The band gap of Pb7S2Br10 is around 2.0 eV.

Tl2GeS3's band gap is 2.3 eV.